Measured properties

Experiments find that Ag0.97Ge0.03 (polycrystal, for Ag, 973 to 1123 K) has an activation energy of diffusion of 189.7 kJ/mol.
Experiment gives NaAlSi2O6(H2O) (analcime, water diffusion in zeolite, for H2O) an activation energy of diffusion of 71 kJ/mol.